CaB6 (ceramic, cubic, indicative value, 298 K) was studied experimentally, and its thermal conductivity equals 70 W/(m K). As measured, ZrNi0.8Pd0.2Sn (half-Heusler, 298 K) is found to have a thermal conductivity of 5.9 W/(m K). As measured, B4C is found to have a thermal conductivity of 29 W/(m K). WSe2 (film, disordered layered film from alternating W and Se layers, lowest value reached, 298 K) was studied experimentally, and its thermal conductivity equals 0.05 W/(m K). SiO2 (amorphous, glass, 298 K) was studied experimentally, and its thermal conductivity equals 1.4 W/(m K). As measured, Al2O3 (ceramic, dense, 300 K) is found to have a thermal conductivity of 26 W/(m K). As measured, Al2O3 (150 K) is found to have a thermal conductivity of 125 W/(m K). As measured, Si3N4 (ceramic, sintered) is found to have a thermal conductivity of 22 W/(m K). Ce (77 K) was studied experimentally, and its thermal conductivity equals 5 W/(m K). Ni (99.9% pure, 1473 K) was studied experimentally, and its thermal conductivity equals 69 W/(m K). As measured, (PbS)1.18(TiS2)2 (lattice part, n-type, spark plasma sintered, 775 K) is found to have a thermal conductivity of 1.1 W/(m K). P (black phosphorus, along first principal lattice direction, axis not named, 298 K) was studied experimentally, and its thermal conductivity equals 6.4 W/(m K). Y0.16Zr0.84O1.92 (polycrystal, cubic, approximate, for temperatures up to 1073 K) was studied experimentally, and its thermal conductivity equals 2.4 W/(m K). Tl (300 K) was studied experimentally, and its thermal conductivity equals 41 W/(m K). As measured, Si (103 K) is found to have a thermal conductivity of 856 W/(m K). As measured, Al2O3 (ceramic, 99.5% pure sintered) is found to have a thermal conductivity of 29 W/(m K). As measured, Cu (pure, 573 K) is found to have a thermal conductivity of 369 W/(m K). Al2O3 (ceramic, 99.5% purity, 3.9 g/cm3, 6 um grains) was studied experimentally, and its thermal conductivity equals 30 W/(m K). BeO (ceramic, ceramic of density 2.80 g/cm3, 573 K) was studied experimentally, and its thermal conductivity equals 84 W/(m K). As measured, Ni (99.95% pure, 298 K) is found to have a thermal conductivity of 92 W/(m K). Pu (polycrystal, 173.2 K) was studied experimentally, and its thermal conductivity equals 4 W/(m K). Cu (80 K) was studied experimentally, and its thermal conductivity equals 560 W/(m K). As measured, K (278 K) is found to have a thermal conductivity of 98 W/(m K). W (commercial purity, 298 K) was studied experimentally, and its thermal conductivity equals 167 W/(m K).